Laboratory data

Y2Fe14BH3.6 (P42/mnm, 10 K) | experimental | magnetic order ferromagnetic
FeRh (near-equiatomic, becomes ferromagnetic on heating) | experimental | magnetic order antiferromagnetic
Fe2TiO4 (ulvospinel, inverse spinel, weak ferromagnetism below ordering temperature) | experimental | magnetic order antiferromagnetic
MnNCN | experimental | magnetic order antiferromagnetic
Ho (low temperature) | experimental | magnetic order ferromagnetic
Mn3Ge (P63/mmc, D0_19, triangular, weak uncompensated moment) | experimental | magnetic order antiferromagnetic
PbMn0.5Nb0.5O3 (perovskite, below 11 K, with weak uncompensated ferromagnetism) | experimental | magnetic order antiferromagnetic
SmIr2 (Fd-3m, MgCu2 type) | experimental | magnetic order ferromagnetic
CeIrSi3 (ambient pressure) | experimental | magnetic order antiferromagnetic
UN (Fm-3m, rock-salt, type I, single-k) | experimental | magnetic order antiferromagnetic
KNiF3 (perovskite, G-type) | experimental | magnetic order antiferromagnetic
NiCr2O4 (spinel) | experimental | magnetic order ferrimagnetic